Measured properties

According to lab measurements, C (Fd-3m, diamond, at T about half the Debye temperature, calorimetric) has a Debye temperature of 2050 K.
In the laboratory, Na (limit T to 0 K, calorimetric) shows a Debye temperature of 156 K.
In the laboratory, KBr0.765I0.235 (Fm-3m, rock salt, from room-temperature elastic constants, Hill average, elastic, 300 K) shows a Debye temperature of 158.2 K.
According to lab measurements, Bi2S2.52Se0.29Cl0.19 (polycrystal, elastic, 298 K) has a Debye temperature of 190 K.